Reported measurements

Experiments find that HgBa2Ca2Cu3O8 (film, Hg-1223, highest value for epitaxial films made by cation exchange) has a superconducting temperature of 132 K.

Experiment gives Tl2Ba2Ca2Cu3O10 (I4/mmm, nominal oxygen content) a superconducting temperature of 128 K.

Experiments find that Ba0.6K0.4BiO3 (Pm-3m, maximum value) has a superconducting temperature of 31 K.

Experiments find that MoRuP (Pnma, polycrystal, Co2P type, prepared at 4 GPa) has a superconducting temperature of 15.5 K.

Experiments find that NdO0.86F0.14FeAs has a superconducting temperature of 48 K.

Experiments find that K3C60 (cubic close packed C60) has a superconducting temperature of 18 K.

Experiment gives YBa2Cu3O6.40 (midpoint, as quenched, Cu-O chains disordered, p = 0.060 per CuO2) a superconducting temperature of 15.7 K.

Experiments find that Nb6Sn5 (Sn5Ti6 type (oI44)) has a superconducting temperature of 2.8 K.

Experiment gives UPt3 (lower of two listed transitions) a superconducting temperature of 0.48 K.

Experiment gives NaC3 (pressurized to about 3 GPa, quenched to ambient pressure at low temperature) a superconducting temperature of 3.8 K.

Experiment gives Na2CsC60 (fcc, sample 1 of 2, nominal composition) a superconducting temperature of 10.5 K.

Experiments find that SrTiO3 has a superconducting temperature of 0.33 K.

Experiments find that Ba(Fe0.88Co0.12)2As2 (onset, transition width about 3 K) has a superconducting temperature of 22 K.

Experiment gives Nb (polycrystal, commercial wire, resistivity ratio 22.1) a superconducting temperature of 9.12 K.

Experiment gives UCoGe (approximate) a superconducting temperature of 0.6 K.

Experiments find that Pr0.87LaCe0.13CuO4 (fully reduced by vacuum annealing) has a superconducting temperature of 20.5 K.

Experiment gives GdBa2Cu3O7 (transition midpoint) a superconducting temperature of 93.8 K.

Experiment gives YBa2Cu3O6.97 (slightly overdoped, approximate) a superconducting temperature of 92.5 K.

Experiments find that PtBiSe (pyrite type) has a superconducting temperature of 1.45 K.

Experiment gives Bi2Sr2Ca2Cu3O10 (orthorhombic) a superconducting temperature of 110 K.

Experiments find that MnU6 (D2_c) has a superconducting temperature of 2.32 K.

Experiment gives Bi2Sr2CuO6 (2201, approximate value, nominal composition, nonstoichiometric) a superconducting temperature of 10 K.

Experiments find that Bi1.7Pb0.25Sr1.47Ca2.54Cu3.1O10 (orthorhombic, unspecified oxygen excess delta) has a superconducting temperature of 105 K.

Experiment gives ThPt4Ge12 (polycrystal, filled skutterudite) a superconducting temperature of 4.75 K.